Experimental results

Task: give the experimental result for BiNb0.95Sb0.05O4 (ceramic, microwave frequency).
Answer: static permittivity 44

Q: What static permittivity has been measured for Na0.99Ca0.01Al1.01Si2.99O8 (albite, at radio frequency)?
A: 5.5.

Q: What static permittivity has been measured for K0.5Na0.5NbO3 (ceramic, at 100 kHz)?
A: 290.

Task: give the experimental result for GaN (hexagonal, 298 K).
Answer: static permittivity 9.5

Task: give the experimental result for Ni(NH4)2(SO4)2(H2O)6 (monoclinic, static (infinite wavelength), along b).
Answer: static permittivity 5.1

Task: give the experimental result for CaCO3 (R-3c, calcite, at high radio frequency, along c).
Answer: static permittivity 8

Task: give the experimental result for (Pb0.85La0.15)Ti0.9625O3 (film).
Answer: static permittivity 210

Task: give the experimental result for KH2PO4 (small AC field, along b, 298 K).
Answer: static permittivity 42